| compound | electron mobility [cm²/(V s)], experimental |
|---|---|
| Si (n-type, neutron-transmutation doped, flux 5e18 cm-2, annealed, Hall) | 1580 |
| GaAs (undoped, 300 K) | 8800 |
| AgInSe2 | 200 |
| ZnAs2 (P21/c, monoclinic) | 500 |